| compound | thermal conductivity [W/(m K)], measured |
|---|---|
| Ni (99.99% pure, 273.2 K) | 94 |